Laboratory data

compound	monoclinic angle β (experimental) [°]
K2In2As3 (monoclinic, 100 K)	90.3
Mn3(PO4)2(OH)2(H2O)4 (bermanite)	110.29
NaB5O6(OH)4(H2O)3 (sborgite)	112.83
Pb6Sb11Ag3S24 (ramdohrite)	90.3
BaMnVF7 (BaMnFeF7 type)	94.67
Na1.902Hf1.098Se3 (Na2ZrS3 type, nominally Na2HfSe3, Na/Hf disorder on 2a site)	108.65
TeBr4 (monoclinic)	116.5
Ba1.25Mn8O16 (hollandite)	89.96